Experimental results

Cr (film, at 617 nm) was studied experimentally, and its refractive index equals 3.17.

In2O3 (film, at 550 nm, Sn-doped, sputtered) was studied experimentally, and its refractive index equals 2.

As measured, Au ((110) face, at 12398 nm, electropolished) is found to have a refractive index of 8.17.

ZrO2 (P21/c, at 589 nm, baddeleyite, middle principal value) was studied experimentally, and its refractive index equals 2.19.

As measured, FeO(OH) (at 671 nm, goethite, lithium line, least principal value) is found to have a refractive index of 2.21.

InP (approximate, over 1200-2400 nm) was studied experimentally, and its refractive index equals 3.15.

Al2SiO4F2 (at 589 nm, topaz, blue topaz, greatest principal value) was studied experimentally, and its refractive index equals 1.617.

Ba3(BO3)2 (at 589 nm, greatest principal value) was studied experimentally, and its refractive index equals 1.768.

Si (Fd-3m, diamond structure, infrared) was studied experimentally, and its refractive index equals 3.42.

As measured, KCl (Fm-3m, at 435.83 nm, sylvite) is found to have a refractive index of 1.5046.

As measured, NaH2PO4(H2O)2 (orthorhombic, single listed value) is found to have a refractive index of 1.4629.

Fe3(PO4)2(OH)2(H2O)4 (at 589 nm, whitmoreite) was studied experimentally, and its refractive index equals 1.725.

As measured, RbI (wavelength 1-8 um) is found to have a refractive index of 1.62.

As measured, Cr (at 1550 nm) is found to have a refractive index of 4.19.

Sr2SiO4 (at 486.1 nm, greatest principal value) was studied experimentally, and its refractive index equals 1.766.

YVO4 (doped with 1 at.% Nd, in the basal plane, 298 K) was studied experimentally, and its refractive index equals 1.96.